Measured properties

| formula | effective paramagnetic moment [μB], measured |
|---|---|
| KCoF3 (reported with Weiss constant of 125 K, for Co) | 4.95 |